Laboratory data

Ag (isometric, specific gravity of mineral) by measurement -> density 10 g/cm³
KV(SO4)2(H2O)12 (cubic alum, 293 K) by measurement -> density 1.8 g/cm³
Li2Ba7Sn4S16 (cubic, calculated from X-ray cell) by measurement -> density 4.2 g/cm³
CaYb2Se4 (rhombohedral) by measurement -> density 6 g/cm³
NaSbO3 (powder, commercial grade, about 95% pure) by measurement -> density 4.8 g/cm³
ZnTe (zincblende, 300 K) by measurement -> density 5.7 g/cm³
Si3N4 (Fd-3m, cubic spinel, approximate, high-pressure phase metastable at ambient pressure) by measurement -> density 3.9 g/cm³
MnS (295 K) by measurement -> density 3.9 g/cm³